Laboratory data

When Fe7S8 (monoclinic pyrrhotite, sextet 1 of 4, for Fe, 80 K) is measured, the hyperfine field is 22.9 T. Researchers measured Fe7(Se0.85Te0.15)8 (average over all sites, for Fe, 15 K) and found that its hyperfine field is 22.9 T. When Sr0.7Nd0.3Fe10.7Co0.3O19 (P63/mmc, powder, magnetoplumbite, 2a site, nominal Fe-deficient composition, for Fe, 298 K) is measured, the hyperfine field is 51.5 T. When MgFe2O4 (spinel, tetrahedral site, formed in olivine heated 17 h at 1200 °C, for Fe, 298 K) is measured, the hyperfine field is 47.2 T.